Values from experiment

| formula | refractive index, measured |
|---|---|
| MgCO3(H2O)5 (at 589 nm, lansfordite, least principal value) | 1.456 |
| Pb5Fe2(VO4)2O4 (at 589 nm, heyite, least principal value) | 2.185 |
| SiO (amorphous, at 165.3 nm) | 1.593 |
| GaSb (long-wavelength electronic limit) | 3.8 |
| K2La(NO3)5(H2O)2 (at 400.5 nm, greatest principal value) | 1.5936 |
| HfO2 (film, visible) | 1.93 |
| CdS (at 600 nm, hexagonal 6mm, in the basal plane) | 2.493 |
| InAs (near the band gap wavelength) | 3.52 |
| In (at 420 nm, 298 K) | 0.65 |
| NH4NiPO4(H2O)6 (at 589 nm, middle principal value) | 1.53 |
| Fe5(OH)2(PO4)4(H2O)2 (at 589 nm, middle principal value) | 1.803 |
| RbBr (at 10600 nm) | 1.52 |
| SiO2 (at 110254 nm, quartz, along c) | 2.1718 |
| Cr (at 668 nm) | 3.281 |
| Al2O3 (approximate) | 1.75 |
| CaF2 (visible light, 298 K) | 1.43 |
| ZnS (at 360 nm, hexagonal, along c) | 2.709 |
| CsBr (at 3000 nm) | 1.669 |
| Al2O3 (at 587.6 nm, ruby, ruby, 0.05 wt% Cr, along c, 295 K) | 1.7601 |
| TiO2 (I41/amd, at 550 nm, anatase, mean over crystal directions) | 2.54 |
| Ca12Al14O32F2 (at 589 nm, cubic) | 1.601 |
| AgI (P63mc, at 589 nm, iodyrite, along c) | 2.22 |
| KAlSi3O8 (at 589 nm, sanidine) | 1.522 |
| KH2PO4 (at 632.816 nm, tetragonal, in the basal plane) | 1.5074 |